Experiment gives Cu2Pb5(SO4)3(CO3)(OH)6 (caledonite) a unit cell of b = 7.141 Å.
Experiment gives Po (R-3m, above 348 K, hexagonal axes) a unit cell of a = 5.09 Å, c = 4.93 Å.
Experiments find that La0.8Sr0.2Fe0.7Ni0.3O3 (powder, orthorhombic perovskite) has a unit cell of a = 5.53 Å, b = 7.775 Å, c = 5.486 Å.
Experiments find that NaHSO4(H2O) (matteuccite) has a unit cell of a = 7.81 Å, b = 7.82 Å, c = 8.03 Å.